The bandgap is 9.8 eV in barium lithium fluoride (LiBaF3), against 3.57 eV in lithium thioindate (LiInS2). Li2Pt3B has a bandgap of 0 eV. It is a metal. For LiSn, the bandgap is zero.